- CdS (approximate value): electron affinity (measured) 4.5 eV
- GaN (p-type): electron affinity (measured) 4.1 eV
- InN: electron affinity (measured) 5.8 eV
- Ge (diamond structure, 298 K): electron affinity (measured) 4 eV
- CdTe (p-type): electron affinity (measured) 4.3 eV
- C60 (fullerite): electron affinity (measured) 3.8 eV
- C (Fd-3m, (100) face, diamond, clean surface, after 1150 C anneal): electron affinity (measured) 0.7 eV
- GaAs (vacuum-cleaved surface): electron affinity (measured) 4.1 eV